Laboratory data

compound	superconducting temperature (measured) [K]
YBa2Cu3O6.90	90
ReTa (P42/mnm, CrFe type (tetragonal))	1.3
Y0.5Nd0.5Ba2Cu3O7 (powder, oxygen content 7-δ)	91
LaMo6S8	7.1